According to lab measurements, Ho2Rh3Sn5 has a unit cell of a = 4.38 Å, b = 26.12 Å, c = 7.12 Å.
In the laboratory, Be (hexagonal, two atoms per cell, X-ray value from 1930s, angstrom probably kX unit) shows a unit cell of a = 2.28 Å.